Researchers measured Pb and found that its heat of fusion is 1.22 kcal/mol.